In the laboratory, Yb2O3 (Mn2O3 type, cubic, for Yb-O) shows a bond length of 2.25 Å.
According to lab measurements, Tl2Mo6Te6 (P63/m, Tl2Mo6Se6 type, shortest of the cation-chalcogen distances, for Tl-Te) has a bond length of 3.52 Å.